formula	Schottky barrier for electrons (lab-measured) [eV]
GaAs ((110) face, with Al)	0.7
GaAs (contact annealed at 950 C for 10 min, with W)	0.74
SiC (P63mc, (000-1) face, 6H, n-type, C face, with Au, 300 K)	1.19
Si (as deposited, 20 C, with Rh)	0.78
Si ((100) face, n-type Si, single-crystal NiSi2 layer, with NiSi2)	0.48
GaAs (TiAs formed by heat treatment of Ti contact, with TiAs)	0.84
Si (n-type, contact annealed at 450 C, with Al)	0.71
GaAs (tungsten nitride WNx gate, commercial MESFET, 298 K)	0.65
Si (with Pd, 300 K)	0.81
ZnO ((000-1) face, chemically cleaned, air-exposed, with Pt)	0.72
Si ((111) face, n-type, annealed 400-500 C, Richardson constant 120 A/cm2/K2 assumed, with Al)	0.7
Si ((111) face, intimate contact on vacuum-cleaved surface, with Al)	0.7
InSb (vacuum cleaved and chemically prepared, with Ag, 77 K)	0.18
SiC (P63mc, 6H, before sintering, with Pt)	1.06
ZrO2 (film, ALD film on (100) Si, with Al)	2.7
Si (n-type, highest reported value, with MnSi)	0.76